Laboratory data

## Pb2P2S6 (monoclinic)
Experimental results
monoclinic angle β: 124.1 °

## Al2PO4(OH)3 (augelite)
Experimental results
monoclinic angle β: 112.25 °

## K2Tc2Cl6
Experimental results
monoclinic angle β: 93.99 °

## CaAl2Al2Si2O10(OH)2 (margarite 2M, 298 K)
Experimental results
monoclinic angle β: 95 °

## La2SiO5
Experimental results
monoclinic angle β: 108.67 °

## U3F12(H2O)
Experimental results
monoclinic angle β: 128.79 °

## KB3O5 (monoclinic)
Experimental results
monoclinic angle β: 94.38 °

## ZnCsPO4 (room-temperature form, NH4LiSO4-type framework)
Experimental results
monoclinic angle β: 90.14 °

## Cu2Mg2(CO3)(OH)6(H2O)2 (callaghanite)
Experimental results
monoclinic angle β: 107.3 °

## XeF6 (I (monoclinic))
Experimental results
monoclinic angle β: 91.9 °

## TlAg2Au3Sb10S10 (criddleite)
Experimental results
monoclinic angle β: 92.08 °

## SN (polymeric (SN)x, monoclinic)
Experimental results
monoclinic angle β: 109.7 °